The bandgap of MoVC is 0 eV, as it is metallic. BaC6 has no bandgap: it is a metal.